In the laboratory, ThGe3 (cubic) shows a unit cell of a = 11.72 Å.
In the laboratory, Na2Fe5Si8O22(OH)2 (riebeckite, tremolite type) shows a unit cell of a = 9.73 Å, b = 18.07 Å, c = 5.33 Å.
In the laboratory, RhP3 (Im-3, skutterudite, 298 K) shows a unit cell of a = 7.99 Å.
In the laboratory, TmBa2Cu3O7 (nominal O7) shows a unit cell of c = 11.66 Å.
According to lab measurements, Si (diamond-type cubic) has a unit cell of a = 5.43 Å.
In the laboratory, AlBr3(H2S) (P-3m1, powder) shows a unit cell of a = 7.89 Å, c = 6.61 Å.
According to lab measurements, Yb (Fm-3m, fcc) has a unit cell of a = 5.47 Å.
In the laboratory, MnS (Fm-3m, α, NaCl type) shows a unit cell of a = 5.22 Å.
According to lab measurements, NbC (Fm-3m, NaCl type) has a unit cell of a = 4.44 Å.
According to lab measurements, C5.5CoCl2.07 (stage 1 graphite intercalation compound, c-axis identity period (layer repeat)) has a unit cell of c = 9.5 Å.
According to lab measurements, Al13Co4 (monoclinic Al13Co4) has a unit cell of a = 15.18 Å, b = 8.12 Å, c = 12.34 Å.
In the laboratory, Mn (film, body-centered tetragonal, epitaxially strained on Fe(001)) shows a unit cell of c = 3.27 Å.